Values from experiment

Q: What unit cell has been measured for NiAsS (F0_1 (cobaltite/ullmannite group, listed as F1))?
A: a = 5.69 Å.

Task: give the experimental result for Ba4C60 (bco).
Answer: unit cell a = 11.61 Å, b = 11.23 Å, c = 10.88 Å